Laboratory data

## Ag2MnSnS4 (orthorhombic)
Lab-measured results
unit cell: a = 8.171 Å

## PbThF6 (P63/mmc, LaF3 type (tysonite))
Lab-measured results
unit cell: a = 4.2 Å, c = 7.41 Å

## Al4Si2N4O4 (β)
Lab-measured results
unit cell: a = 7.716 Å

## AgAuPd (0 °C intercept of fit to measurements from about 25 °C upwards, 273 K)
Lab-measured results
unit cell: a = 4.007 Å

## InPO4(H2O)2 (β, monoclinic)
Lab-measured results
unit cell: a = 5.455 Å

## SiO2 (P42/mnm, stishovite, 296 K)
Lab-measured results
unit cell: a = 4.18 Å

## NbN (P63/mmc, δ', anti-NiAs type, 298 K)
Lab-measured results
unit cell: a = 2.968 Å, c = 5.549 Å

## AgI (Im-3m, B23, high-temperature phase, above 147 C)
Lab-measured results
unit cell: a = 5.03 Å

## MgSiO3 (enstatite)
Lab-measured results
unit cell: a = 18.22 Å, b = 8.83 Å, c = 5.19 Å

## TiO2 (tetragonal)
Lab-measured results
unit cell: c = 2.959 Å

## Ba3ZnTa2O9 (P-3m1, 1:2 ordered hexagonal perovskite)
Lab-measured results
unit cell: a = 5.781 Å, c = 7.082 Å

## HoAuCu4 (F-43m, powder, AuBe5 type, annealed at 500 C, value read from a graph, 298 K)
Lab-measured results
unit cell: a = 7.08 Å

## CoTe (hP4)
Lab-measured results
unit cell: a = 3.89 Å

## NbN (γ, tetragonal, N-deficient, NbN0.75-NbN0.79)
Lab-measured results
unit cell: a = 4.386 Å, c = 4.335 Å

## NH4B5O8(H2O)4
Lab-measured results
unit cell: a = 11.033 Å, b = 11.332 Å, c = 9.238 Å

## Sn2P2S6 (monoclinic, first modification)
Lab-measured results
unit cell: c = 6.522 Å